Values from experiment

[measured] Ge (maximum, for Cd, 1098 K): solid solubility = 2.5e+18 per cm³
[measured] SiC (maximum, high temperature (about 2400 C), for As): solid solubility = 5e+16 per cm³
[measured] Ge (maximum (retrograde), equilibrium, for Sn): solid solubility = 5e+20 per cm³
[measured] Ge (maximum, approximate, for Be): solid solubility = 1e+19 per cm³